CaF2 by measurement -> unit cell a = 5.45 Å